composition	density (experimental) [g/cm³]
B (crystalline, 293 K)	2.4
Pu (Fddd, gamma, face-centered orthorhombic, high-temperature phase, not at room temperature)	17.14
CuF2(H2O)2 (monoclinic, 298 K)	2.93
Ca2Mn7Si10O28(OH)2(H2O)5 (P-1, triclinic, calculated from cell data)	3.03
CaWO4 (tetragonal, X-ray density, 293 K)	6.12
BP (F-43m, sphalerite, low-temperature form)	2.9
(CaO)5(SiO2)6(H2O)9 (14 A tobermorite)	2.2
BaTiO3 (tetragonal)	6.021
CuPb1.5SiSe4 (cubic, calculated from X-ray cell)	6.4738
CuSe (klockmannite, 298 K)	6.128
NH3OHN5 (solid)	1.601
Mg6Al2(CO3)(OH)16(H2O)4 (R-3m, hydrotalcite)	2.04
Pm2O3 (monoclinic)	7.354
Ta3B4 (orthorhombic, theoretical density)	13.6
Nd2Pd2O5 (P42/m, powder, X-ray density)	8.074
Co2SiO4 (300 K)	4.706
CaTiSiO5 (sphene)	3.5
NaCN (cubic)	1.6
CaC2	2.11
Mn3Al2(SiO4)3 (Ia-3d, garnet (spessartite), natural mineral, specific gravity)	4.18
CsH (298 K)	3.4
MnS2 (Pa-3, pyrite, 293 K)	3.4835
SiO2 (low quartz)	2.65
NaH	1.396